According to lab measurements, BeO (P63mc, at 589 nm, bromellite, along c) has a refractive index of 1.733. According to lab measurements, Na2B4O5(OH)4(H2O)8 (at 589 nm, borax, single listed value for anisotropic crystal) has a refractive index of 1.47. In the laboratory, Pb5(VO4)3Cl (at 589 nm, vanadinite, single listed index of anisotropic mineral) shows a refractive index of 2.42. In the laboratory, Ca5(SiO4)2CO3 (at 589 nm, spurrite, least principal value) shows a refractive index of 1.64. In the laboratory, CdGeP2 (at 10000 nm, in the basal plane) shows a refractive index of 3.1508. In the laboratory, NaBr(H2O)2 (P21/c, at 589 nm, monoclinic, least principal value) shows a refractive index of 1.5128. In the laboratory, LiNbO3 (at 1064.2 nm, lithium-rich, along c, 293 K) shows a refractive index of 2.144. In the laboratory, ScBO3 (R-3c, calcite type, along c) shows a refractive index of 1.78. In the laboratory, K2CrO4 (Pnma, at 589 nm, tarapacaite, middle principal value) shows a refractive index of 1.722. According to lab measurements, GaP has a refractive index of 3.16. According to lab measurements, TiO2 (at 589 nm, anatase, least principal value) has a refractive index of 2.493. According to lab measurements, Fe (at 546 nm, 45° angle of incidence, magneto-optic measurement, 298 K) has a refractive index of 2.73. In the laboratory, NaCa2Al5Si13O36(H2O)14 (at 589 nm, stilbite, middle principal value) shows a refractive index of 1.499. In the laboratory, GaAs (F-43m, at 3390 nm, zincblende) shows a refractive index of 3.3. In the laboratory, Al2O3 (R-3c, corundum, ruby, in the basal plane) shows a refractive index of 1.763. According to lab measurements, K6Al4Si8O25(H2O) (P21, at 589 nm, lithosite, middle principal value) has a refractive index of 1.513. According to lab measurements, NH4UO2PO4(H2O)3 (at 589 nm, uramphite, greatest principal value) has a refractive index of 1.585. According to lab measurements, UO2(NO3)2(H2O)6 (at 589 nm, orthorhombic, greatest principal value) has a refractive index of 1.572. According to lab measurements, Cs2Mg(SO4)2(H2O)6 (at 589 nm, monoclinic Tutton's salt, middle principal value) has a refractive index of 1.4858. According to lab measurements, KClO4 (at 589 nm) has a refractive index of 1.471. According to lab measurements, CaTiO3 (at 589 nm, orthorhombic perovskite, single value) has a refractive index of 2.38. According to lab measurements, NaH2PO4(H2O) has a refractive index of 1.46. In the laboratory, KGa(SO4)2(H2O)12 (at 589 nm) shows a refractive index of 1.4653. According to lab measurements, Al2SiO5 (Pnma, sillimanite, average index) has a refractive index of 1.65.